Values from experiment

[experimental] InSb (F-43m, zinc blende, 300 K): electron mass = 0.0145 m_e
[experimental] InSb (F-43m, zincblende, 4.2 K): electron mass = 0.0145 m_e
[experimental] PbS (n-type, band edge, L-point ellipsoid, longitudinal, 1.2 to 4.2 K): electron mass = 0.105 m_e
[experimental] Si (density-of-states): electron mass = 1.1 m_e
[experimental] GaAs (3e+16 carriers per cm³, n-type): electron mass = 0.071 m_e
[experimental] CdO (Fm-3m): electron mass = 0.3 m_e
[experimental] InSb (4e+16 carriers per cm³, n-type, liquid-nitrogen temperature, 77 K): electron mass = 0.019 m_e
[experimental] AlSb (F-43m, sphalerite, X minimum, longitudinal): electron mass = 0.95 m_e